Values from experiment

[experimental] CrCl3(H2O)6 ([Cr(H2O)5Cl]Cl2·H2O): density = 1.8 g/cm³